Experimental results

formula	extinction coefficient (lab-measured)
Cu (film, at 500 nm, evaporated copper)	2.42